Experimental results

By experiment, one obtains for Fe3O4 (Fd-3m, powder, magnetite, isothermal, K' assumed 4) a bulk modulus of 183 GPa.

By experiment, one obtains for (ZrO2)0.88(Y2O3)0.12 (Fm-3m, fluorite, adiabatic, Hill average from single-crystal constants, 298 K) a bulk modulus of 191 GPa.

Measurements on Si (Fd-3m, diamond, from stiffness constants) yield a bulk modulus of 97.83 GPa.

By experiment, one obtains for W (isothermal, pressure derivative fixed from ultrasonics) a bulk modulus of 307 GPa.

By experiment, one obtains for BaSO4 (barite, adiabatic, 298 K) a bulk modulus of 58.2 GPa.

Measurements on ZrC (298 K) yield a bulk modulus of 206 GPa.

By experiment, one obtains for AlAs a bulk modulus of 77.2 GPa.

By experiment, one obtains for Fe3Al2Si3O12 (almandine, isothermal) a bulk modulus of 175 GPa.

Measurements on IBi2Sr2CaCu2O8 (IBi2212, iodine-intercalated, actual cation composition Bi2.2Sr1.8CaCu2) yield a bulk modulus of 41.4 GPa.

Measurements on Ca3Al2(SiO4)3 (grossular, from measured single-crystal elastic constants) yield a bulk modulus of 170.4 GPa.

By experiment, one obtains for Ca3Al2Si3O12 (Ia-3d, grossular, garnet, adiabatic, 99 mol% grossular, 298 K) a bulk modulus of 168.4 GPa.

By experiment, one obtains for CaO (Fm-3m, B1, from high-pressure experiments) a bulk modulus of 112 GPa.

Measurements on Cs (Im-3m, bcc) yield a bulk modulus of 1.8 GPa.

By experiment, one obtains for SmAlO3 (perovskite, isotropic aggregate) a bulk modulus of 198 GPa.

By experiment, one obtains for Na4Al3Si3O12Cl (sodalite, isothermal, pressure derivative assumed 4) a bulk modulus of 52 GPa.

Measurements on TmTe (from (c11+2c12)/3, 300 K) yield a bulk modulus of 38 GPa.